Experimental results

compound & method & thermal conductivity [W/(m K)] \\
\hline
Li4SiO4 (773 K) & experiment & 2.4 \\
Be (hexagonal close-packed, 273 K) & experiment & 184 \\
Ag (99.9% pure, 103 K) & experiment & 417 \\
VC (273 K) & experiment & 39 \\
Cr (bcc, 298 K) & experiment & 94 \\
Cu (oxygen-free high-conductivity) & experiment & 392 \\
C (graphite, pyrolytic graphite, along c, 973.2 K) & experiment & 1.6 \\
SrZr0.9Yb0.1O2.95 (perovskite, 473 K) & experiment & 1.5 \\
Al2O3 (ceramic, 99.5% purity, 293 K) & experiment & 35 \\
Se (grey) & experiment & 2.9 \\
Pt (commercially pure, 293 K) & experiment & 73 \\
Si3N4 (ceramic, typical silicon nitride based cutting tool, 298 K) & experiment & 25 \\
ZrO2 (ceramic, refractory zirconia, 373.2 K) & experiment & 1.8 \\
Cu0.381Ni0.619 (composition converted from weight %, 373.15 K) & experiment & 26 \\
BeO (ceramic, 773 K) & experiment & 75 \\
Al2O3 (sapphire, 77 K) & experiment & 1100 \\